- Ni (α, 298 K): standard entropy (measured) 7.137 cal/(mol K)
- BaCrO4 (298 K): standard entropy (measured) 37.9 cal/(mol K)
- FeSiO3 (298 K): standard entropy (measured) 22.19 cal/(mol K)
- Dy (P63/mmc, hcp, 298 K): standard entropy (measured) 17.9 cal/(mol K)
- BeSO4 (α, 298 K): standard entropy (measured) 18.64 cal/(mol K)
- TiO2 (rutile, 298 K): standard entropy (measured) 12.04 cal/(mol K)
- PH4Br (298 K): standard entropy (measured) 26.3 cal/(mol K)
- Se (gray hexagonal, 298 K): standard entropy (measured) 10 cal/(mol K)
- Sr2TiO4 (298.16 K): standard entropy (measured) 38 cal/(mol K)
- HgO (yellow, 298 K): standard entropy (measured) 17 cal/(mol K)
- FeMoO4 (298 K): standard entropy (measured) 33.4 cal/(mol K)
- Mn5Si3 (D88, 298 K): standard entropy (measured) 57 cal/(mol K)
- Ti2O3 (298 K): standard entropy (measured) 18.8 cal/(mol K)
- UAl2 (298 K): standard entropy (measured) 25.5 cal/(mol K)
- VC0.88 (Fm-3m, NaCl type, 298 K): standard entropy (measured) 6.61 cal/(mol K)
- SiO2 (cristobalite (low-temperature form)): standard entropy (measured) 10.35 cal/(mol K)
- NiO (298.1 K): standard entropy (measured) 9.24 cal/(mol K)
- Ca2SiO4 (β, 298 K): standard entropy (measured) 30.5 cal/(mol K)
- B (298 K): standard entropy (measured) 1.42 cal/(mol K)
- W (Im-3m, Na type (bcc), 298 K): standard entropy (measured) 7.8 cal/(mol K)
- CaTiSiO5 (298 K): standard entropy (measured) 30.9 cal/(mol K)
- C (Fd-3m, diamond, 298 K): standard entropy (measured) 0.6 cal/(mol K)
- FeCl2 (298 K): standard entropy (measured) 28.6 cal/(mol K)
- FeSO4 (298 K): standard entropy (measured) 27.6 cal/(mol K)
- Pb (third-law, heat capacities fitted to a universal curve, 298 K): standard entropy (measured) 15.38 cal/(mol K)
- NiS (α, 298 K): standard entropy (measured) 12.66 cal/(mol K)
- Na (298 K): standard entropy (measured) 12.21 cal/(mol K)
- Na2O (298.15 K): standard entropy (measured) 17.99 cal/(mol K)
- WSi2 (I4/mmm, MoSi2 type, 298 K): standard entropy (measured) 15.3 cal/(mol K)
- VC0.88 (randomization entropy not included, 298.15 K): standard entropy (measured) 6.61 cal/(mol K)
- CuTe (298 K): standard entropy (measured) 20.7 cal/(mol K)
- NbC0.98 (S(298.15 K) - S(0 K), 298.15 K): standard entropy (measured) 8.29 cal/(mol K)